- SiI4: heat of fusion (lab-measured) 19.7 kJ/mol
- Na (from entropy of fusion at 98 C): heat of fusion (lab-measured) 2.64 kJ/mol
- Ca(BO2)2 (Pbcn): heat of fusion (lab-measured) 74.06 kJ/mol
- N2 (hexagonal): heat of fusion (lab-measured) 0.72 kJ/mol